Values from experiment

By experiment, one obtains for CoTe (298 K) a formation enthalpy of -38 kJ/mol.

Measurements on CdSeO4 (298 K) yield a formation enthalpy of -633 kJ/mol.

Measurements on MnI2 (298 K) yield a formation enthalpy of -269 kJ/mol.

Measurements on NbOCl2 (298 K) yield a formation enthalpy of -774 kJ/mol.